{"formula": "Li2SO4(H2O) (Reuss value from measured single-crystal elastic constants, 298 K)", "source": "experimental", "bulk modulus [GPa]": 25.4}
{"formula": "SiO2 (α-quartz)", "source": "experimental", "bulk modulus [GPa]": 37.45}
{"formula": "AgBr (calculated from measured elastic constants, 623 K)", "source": "experimental", "bulk modulus [GPa]": 29.1}
{"formula": "Au (polycrystal, hard-drawn)", "source": "experimental", "bulk modulus [GPa]": 169}
{"formula": "AgGaSe2 (I-42d, chalcopyrite)", "source": "experimental", "bulk modulus [GPa]": 54.8}
{"formula": "Si (Fd-3m, diamond)", "source": "experimental", "bulk modulus [GPa]": 99.9}
{"formula": "LiCl (isothermal)", "source": "experimental", "bulk modulus [GPa]": 31.9}
{"formula": "TaN", "source": "experimental", "bulk modulus [GPa]": 288}
{"formula": "Pb (adiabatic, Voigt-Reuss-Hill average, 298 K)", "source": "experimental", "bulk modulus [GPa]": 39.9}
{"formula": "Fe3O4 (Fd-3m, powder, spinel, isothermal, third-order Birch-Murnaghan fit, 298 K)", "source": "experimental", "bulk modulus [GPa]": 184}
{"formula": "CdTe (4-coordinate)", "source": "experimental", "bulk modulus [GPa]": 42}
{"formula": "Tl2Ba2CaCu2O8 (adiabatic)", "source": "experimental", "bulk modulus [GPa]": 120}
{"formula": "LiH (polycrystal, 7Li isotope, adiabatic, 298 K)", "source": "experimental", "bulk modulus [GPa]": 32.5}
{"formula": "ErH3 (fcc, high-pressure phase, extrapolated to zero pressure, pressure derivative fixed at 4)", "source": "experimental", "bulk modulus [GPa]": 81}
{"formula": "Fe2O3 (R-3c, haematite, isothermal, K' fixed at 4.0, 298 K)", "source": "experimental", "bulk modulus [GPa]": 228}
{"formula": "KI (Fm-3m, rocksalt, low-temperature limit)", "source": "experimental", "bulk modulus [GPa]": 12.8}
{"formula": "B4C (ceramic, 298 K)", "source": "experimental", "bulk modulus [GPa]": 234.9}
{"formula": "Al2O3 (isothermal, 800 K)", "source": "experimental", "bulk modulus [GPa]": 237.7}
{"formula": "Ni80P20 (amorphous, derived from measured elastic constants, 298 K)", "source": "experimental", "bulk modulus [GPa]": 161}
{"formula": "S (298 K)", "source": "experimental", "bulk modulus [GPa]": 7.61}
{"formula": "Cd (P63/mmc, hcp)", "source": "experimental", "bulk modulus [GPa]": 49}
{"formula": "ZrO2 (powder, orthorhombic-I, isothermal, high-pressure phase, extrapolated to zero pressure, K' assumed 5)", "source": "experimental", "bulk modulus [GPa]": 220}
{"formula": "CsI", "source": "experimental", "bulk modulus [GPa]": 11}
{"formula": "Al2O3 (isothermal)", "source": "experimental", "bulk modulus [GPa]": 252.5}
{"formula": "AgBr (isothermal)", "source": "experimental", "bulk modulus [GPa]": 37.8}
{"formula": "K2NiF4 (powder, 298 K)", "source": "experimental", "bulk modulus [GPa]": 56.3}
{"formula": "SiO2 (quartz)", "source": "experimental", "bulk modulus [GPa]": 37.8}
{"formula": "CdS (P63mc, greenockite, adiabatic, constant electric field, 298 K)", "source": "experimental", "bulk modulus [GPa]": 60.7}
{"formula": "Mg3Al2Si3O12 (Ia-3d, garnet (pyrope))", "source": "experimental", "bulk modulus [GPa]": 166}
{"formula": "Cs (Im-3m, bcc)", "source": "experimental", "bulk modulus [GPa]": 1.8}
{"formula": "(Fe0.85Mn0.15)3Al2Si3O12 (Ia-3d, garnet, adiabatic, Hill average from single-crystal constants, 298 K)", "source": "experimental", "bulk modulus [GPa]": 176.33}
{"formula": "Ni (298 K)", "source": "experimental", "bulk modulus [GPa]": 179}